Na2Mn2Si2O7 by measurement -> Néel temperature 26 K
MnBi2Te4 by measurement -> Néel temperature 24 K
MnSb2O6 (powder, metastable trigonal P31m, zero field) by measurement -> Néel temperature 8.5 K
NdB6 by measurement -> Néel temperature 8.7 K
FeOCl (approximate onset of magnetic hyperfine splitting) by measurement -> Néel temperature 92 K
Fe0.26NbSe2 by measurement -> Néel temperature 120 K
Ni2MnAl (B2/L2_1, quenched) by measurement -> Néel temperature 295 K
NdNi2B2C by measurement -> Néel temperature 4.5 K
MnSO4 by measurement -> Néel temperature 12 K
BiCrO3 (C2/c, monoclinic) by measurement -> Néel temperature 110 K
HoBa2Cu3O7 (ordering of rare-earth moments) by measurement -> Néel temperature 0.17 K
LiFeO2 (γ (Q_I), tetragonal, ordered) by measurement -> Néel temperature 315 K
V5O9 by measurement -> Néel temperature 30 K
UNiSn by measurement -> Néel temperature 43 K
RbMnCl3 (cubic, high-pressure phase) by measurement -> Néel temperature 112 K
Er (sinusoidal antiferromagnet below) by measurement -> Néel temperature 85 K
CeCuSb2 by measurement -> Néel temperature 6.9 K
YMnO3 (Pnma, orthorhombic perovskite, approximate; incommensurate to paramagnetic transition) by measurement -> Néel temperature 40 K
CePdIn (Fe2P type) by measurement -> Néel temperature 1.8 K
(NH4)2Mn(SO4)2(H2O)6 (canted antiferromagnet, broad transition) by measurement -> Néel temperature 0.18 K
SmZn2 by measurement -> Néel temperature 45 K
TbFeO3 (distorted perovskite) by measurement -> Néel temperature 647 K
Ce (P63/mmc, β (dhcp), ordering on hexagonal sites) by measurement -> Néel temperature 14 K
La2Cu0.995Fe0.005O4 by measurement -> Néel temperature 220 K